Measured properties

## MgAu (Pm-3m, CsCl type)
Experimental results
unit cell: a = 3.27 Å

## Mg2Si3O8(H2O)2 (sepiolite)
Experimental results
unit cell: a = 13.5 Å, b = 26.97 Å, c = 5.25 Å

## Fe3Al (Fm-3m, BiF3 type)
Experimental results
unit cell: a = 5.79 Å

## NaAl(WO4)2
Experimental results
unit cell: a = 9.63 Å, b = 5.37 Å, c = 12.98 Å

## CaB4O7 (monoclinic)
Experimental results
unit cell: a = 12.26 Å, b = 9.89 Å, c = 7.8 Å

## Fe7Si8O22(OH)2 (grunerite)
Experimental results
unit cell: a = 9.56 Å, b = 18.39 Å, c = 5.34 Å

## Ca2.89Mg0.11SiO5 (M3, supercell, Z = 36)
Experimental results
unit cell: a = 33.08 Å, b = 7.03 Å, c = 18.5 Å

## BiNb5O14
Experimental results
unit cell: a = 17.68 Å, b = 17.21 Å, c = 3.96 Å

## H3PaO(SO4)3 (hexagonal)
Experimental results
unit cell: a = 9.44 Å, c = 5.51 Å

## Ni49Mn27Al24 (film, sputtered, annealed 4 h at 500 C, A2-disordered, Heusler (L21-type) cell)
Experimental results
unit cell: a = 5.75 Å

## Fe5Si3 (P63/mcm, D8_8 type)
Experimental results
unit cell: a = 6.75 Å, c = 4.72 Å

## Ni2P (P-62m, Fe2P type)
Experimental results
unit cell: c = 3.39 Å

## ZnO (P63mc, polycrystal, wurtzite)
Experimental results
unit cell: a = 3.25 Å, c = 5.21 Å

## SmVO3 (perovskite, cubic or pseudocubic cell)
Experimental results
unit cell: a = 3.89 Å

## (NH4)(VO)(PO4)
Experimental results
unit cell: a = 10.51 Å, b = 12.92 Å, c = 6.46 Å

## ClF3 (153 K)
Experimental results
unit cell: a = 8.82 Å, b = 6.09 Å, c = 4.52 Å

## CuCrO2 (R-3m, mcconnellite)
Experimental results
unit cell: a = 2.97 Å, c = 17.1 Å

## Ba3Eu(PO4)3 (I-43d, powder, eulytite)
Experimental results
unit cell: a = 10.47 Å

## Sn2.7Mo15Se19 (R-3c, In2Mo15Se19 type, Sn content approximate)
Experimental results
unit cell: a = 9.78 Å, c = 57.54 Å

## Bi2.2Sr2Ca0.8Cu2O8 (orthorhombic, subcell)
Experimental results
unit cell: b = 5.42 Å

## Lu2Ni2Al (Mo2NiB2 type)
Experimental results
unit cell: b = 8.25 Å, c = 4.12 Å

## Yb2S3 (R-3c, E-type (α-Al2O3 type))
Experimental results
unit cell: a = 6.75 Å, c = 18.19 Å

## MnHo2S4 (orthorhombic)
Experimental results
unit cell: a = 12.54 Å, b = 12.66 Å, c = 3.76 Å

## FePO4(H2O)2 (phosphosiderite, monoclinic)
Experimental results
unit cell: a = 8.67 Å, b = 9.79 Å, c = 5.3 Å